- CaLiAl2(Si2BeAl)O10(OH)2 (bityite, directly measured, natural sample): density (measured) 3 g/cm³
- H2Mn5(PO4)4(H2O)4 (hureaulite, specific gravity of natural mineral, some Fe for Mn): density (measured) 3.2 g/cm³
- PbS (373 K): density (measured) 7.5 g/cm³
- PbAl2C2O8(H2O)4 (dundasite, specific gravity of mineral): density (measured) 3.2 g/cm³
- Ca(UO2AsO4)2(H2O)10 (uranospinite): density (measured) 3.2 g/cm³
- Co2.33Sb0.67O4 (Fd-3m, spinel): density (measured) 6 g/cm³
- ZnS (300 K): density (measured) 4.1 g/cm³
- K4GeP4S12 (monoclinic, calculated from X-ray cell): density (measured) 2.3 g/cm³
- Ca5(AsO4)3OH (P63/m, apatite, X-ray density): density (measured) 3.7 g/cm³
- MgF2 (Irtran-1): density (measured) 3.2 g/cm³
- CaFe3(Si2O7)O(OH) (ilvaite): density (measured) 4 g/cm³
- GdC2: density (measured) 6.9 g/cm³
- BaSi2O5 (Pnma, sanbornite): density (measured) 3.7 g/cm³
- K2Mo2O7(H2O) (P-1, triclinic, X-ray density): density (measured) 3.3 g/cm³
- Pb0.95Mn0.05Te (Fm-3m, NaCl type): density (measured) 8.2 g/cm³
- Fe(H2O)4(N5)2(H2O)4 (205 K): density (measured) 1.6 g/cm³
- YAs (298 K): density (measured) 5.6 g/cm³
- Mn7(AsO4)2(OH)8 (P21/c, allactite): density (measured) 3.8 g/cm³
- Hg4GeS6 (low-temperature, monoclinic): density (measured) 6.9 g/cm³
- W (0 K): density (measured) 19 g/cm³
- Fe3C (Pnma, cementite, orthorhombic, from 0-73 GPa compression fit, 300 K): density (measured) 7.7 g/cm³
- Cu (printed as specific gravity): density (measured) 8.9 g/cm³
- Rb0.61Mn(Fe(CN)6)0.87(H2O)1.7 (Fm-3m, cubic): density (measured) 1.8 g/cm³
- BN (R3m, rhombohedral): density (measured) 2.3 g/cm³
- FeTiO3 (R-3, ilmenite): density (measured) 4.7 g/cm³
- Pb5SbAsS8 (geocronite): density (measured) 6.4 g/cm³
- Mg3P2 (cubic, anti-Mn2O3 type): density (measured) 2.1 g/cm³
- Pt0.9Ir0.1 (nominal 10 wt% Ir): density (measured) 22 g/cm³
- Sr (Im-3m, γ, bcc, high-temperature phase, actual measurement temperature unclear): density (measured) 2.5 g/cm³
- Nb (wrought): density (measured) 8.6 g/cm³
- NaCa3(UO2)F(SO4)(CO3)3(H2O)10 (schröckingerite): density (measured) 2.5 g/cm³
- Cs2SO4 (α, 293 K): density (measured) 4.2 g/cm³